Measured properties

compound & method & refractive index \\
\hline
K2Ca(CO3)2 (P63/mmc, at 589 nm, fairchildite, along c) & experiment & 1.498 \\
Mg3Si4O10(OH)2 (powder, talc, mean index, mineral filler) & experiment & 1.59 \\
MgO (at 6000 nm, Irtran 5, 298 K) & experiment & 1.6 \\
Al2Si4O10(OH)2 (at 589 nm, pyrophyllite) & experiment & 1.59 \\